Reported measurements

composition, source, thermal conductivity [W/(cm K)]
Pt (100 K), experimental, 0.79
"LiF (lattice part, isotopically pure 7Li, 77 K)", experimental, 1.5
InSb (sample resistivity 0.0005 ohm cm), experimental, 0.17
"SiC (hexagonal (α), 873 K)", experimental, 0.335
BeO (371.2 K), experimental, 1.87
"CoSi2 (along [111], 333 K)", experimental, 0.33
"Al (at least 99.9% pure, 700 K)", experimental, 2.26
"Al2O3 (sapphire, 373 K)", experimental, 0.25
"Fe3O4 (magnetite, as-grown, vacancy concentration 2.6e20 cm-3, 300.51 K)", experimental, 0.071
"Ho (polycrystal, provisional value, 373.2 K)", experimental, 0.17
"Mg (at least 99.9% pure, 900 K)", experimental, 1.45
"Fe (high-purity, 600 K)", experimental, 0.547
"Si3N4 (amorphous, film, LPCVD film, 300 K)", experimental, 0.032
Si (solid near its melting point), experimental, 0.22
"InP (undoped or low-doped, 298 K)", experimental, 0.88
"Pd (fcc, 273 K)", experimental, 0.716
"BeO (ceramic, wurtzite, 298 K)", experimental, 2.645
B12P2 (rhombohedral), experimental, 0.38
Si (150 K), experimental, 4.09
"Ca (provisional value, 273.2 K)", experimental, 2.06
Al2O3 (density 3.8 g/cm3), experimental, 0.3
Ga2O3 (β), experimental, 0.2
"Er (provisional value, along c, 273.2 K)", experimental, 0.187
"Si3N4 (amorphous, film, sputtered, 800 nm thick)", experimental, 0.02
"Si (high-purity, 1000 K)", experimental, 0.312
"Au (99.999+% pure, 300 K)", experimental, 3.15
AlSb, experimental, 0.52
"Ca5(PO4)3F (fluorapatite, Nd-doped, 2 mol% of Ca replaced, in the basal plane)", experimental, 0.024
"Nb (purity at least 99.9%, 1600 K)", experimental, 0.735
"Cu (hard-drawn, 293 K)", experimental, 3.91
NaCl (289 K), experimental, 0.0618
"Y3Fe5O12 (zero field, 2.31 mm2 cross-section, along [321], 1.45 K)", experimental, 0.0056